Laboratory data

| compound | unit cell, experimental |
|---|---|
| SrCeO3 (orthorhombic distorted perovskite) | a = 6.01 Å, b = 8.59 Å, c = 6.16 Å |
| PdF4 (powder, tetragonal) | a = 6.58 Å, c = 5.83 Å |
| CaSiO3 (wollastonite-2M (parawollastonite)) | a = 15.43 Å, b = 7.32 Å, c = 7.07 Å |
| PrP5O14 (monoclinic I) | a = 8.79 Å |
| Li3V2(PO4)3 (powder, NASICON) | a = 8.31 Å, c = 22.5 Å |
| Fe4N (γ', near its stability limit) | a = 3.79 Å |
| BaAl3(PO4)(PO3OH)(OH)6 (gorceixite) | a = 12.22 Å, b = 7.06 Å, c = 7.06 Å |
| EuI2 (monoclinic) | a = 7.62 Å, b = 8.23 Å, c = 7.88 Å |
| GdFeC (primitive hexagonal) | a = 9.12 Å, c = 5.97 Å |
| Mn (α, cubic, 293 K) | a = 8.91 Å |
| InGaCuO4 (R-3m, (1,1)-type) | a = 3.35 Å |
| CaAl2Si2O8 (P6/mmm, dmisteinbergite) | a = 5.12 Å, c = 14.78 Å |
| EuSO4 (baryte) | a = 8.33 Å, b = 5.33 Å, c = 6.86 Å |
| Hg0.9Pb0.1Ba2Ca2Cu3O8 (tetragonal) | a = 3.85 Å, c = 15.84 Å |
| La0.6Sr0.4FeO2.804 (powder, air-quenched from 1500 C, nearly cubic, hexagonal axes, 298 K) | a = 5.53 Å, c = 13.55 Å |
| LiCl (Fm-3m, rock-salt, salt in PDMS foam, dry N2, after cooling from 80 C, 298 K) | a = 5.16 Å |
| Th (β, bcc, high-temperature phase) | a = 4.11 Å |
| CoAs3 (Im-3, skutterudite, 298 K) | a = 8.2 Å |
| CaFe2As2 (tetragonal) | a = 3.87 Å |
| Na2CuFe(CN)6 (perovskite) | a = 10 Å |
| P (black, orthorhombic) | a = 3.32 Å, b = 4.39 Å, c = 10.52 Å |
| AuCl3 | a = 6.57 Å, b = 11.04 Å, c = 6.44 Å |
| SnSe2 (P-3m1, trigonal) | a = 3.81 Å, c = 6.14 Å |
| LuNi4Au (F-43m, powder, MgSnCu4 type) | a = 6.95 Å |